Values from experiment

- PtO (film, anodic passive film on the metal): band gap (experimental) 1.3 eV